Reported measurements

compound, source, effective paramagnetic moment [μB]
"UGa2 (P6/mmm, AlB2 type, for U, along c)", measured, 3.5